Reported measurements

Q: What electron mass has been measured for PtSb2?
A: 1.6 m_e.

Q: What electron mass has been measured for SiC (4H, in basal plane, along M-K)?
A: 0.31 m_e.

Q: What electron mass has been measured for KBr (Fm-3m, rock salt, band mass, not polaron mass)?
A: 0.37 m_e.

Q: What electron mass has been measured for Ge?
A: 0.55 m_e.

Task: give the experimental result for GaAs (band-edge mass, conduction band minimum, 298 K).
Answer: electron mass 0.064 m_e

Q: What electron mass has been measured for Mg2Sn (density-of-states)?
A: 0.37 m_e.

Q: What electron mass has been measured for Ge (diamond, transverse)?
A: 0.08 m_e.

Task: give the experimental result for GaP (F-43m, zincblende, longitudinal).
Answer: electron mass 4.8 m_e

Task: give the experimental result for Mg2Ge (Fm-3m, density-of-states).
Answer: electron mass 0.18 m_e

Task: give the experimental result for Al0.48In0.52As (film, MBE grown on InP).
Answer: electron mass 0.1 m_e

Task: give the experimental result for Mg2Si0.4Sn0.6 (polycrystal, 2.4e+20 carriers per cm³, density-of-states, converged bands, Sb-doped x=0.036, 298 K).
Answer: electron mass 2.55 m_e

Q: What electron mass has been measured for CuI (from emission band temperature shift)?
A: 0.3 m_e.